Task: give the experimental result for Pr2O3.
Answer: melting point 2570 K

Task: give the experimental result for MnI2.
Answer: melting point 911 K

Q: What melting point has been measured for P?
A: 317 K.

Task: give the experimental result for V.
Answer: melting point 2160 K

Q: What melting point has been measured for Xe (Fm-3m, fcc)?
A: 161 K.

Task: give the experimental result for Zn43Mg37Ga20 (icosahedral quasicrystal).
Answer: melting point 680 K

Q: What melting point has been measured for Pb (chemical lead)?
A: 599 K.

Q: What melting point has been measured for N2H5I?
A: 398 K.

Q: What melting point has been measured for GeS2 (congruent)?
A: 1110 K.

Task: give the experimental result for P4Se4.
Answer: melting point 603 K

Q: What melting point has been measured for Cr2O3 (hexagonal)?
A: 2600 K.

Task: give the experimental result for AlCl3 (above 433 K boiling (sublimation) point, so under slight pressure).
Answer: melting point 463 K